Reported measurements

Co (approximate value, 298 K) by measurement -> saturation magnetisation 1.8 T
Fe0.81Ga0.19 (298 K) by measurement -> saturation magnetisation 1.7 T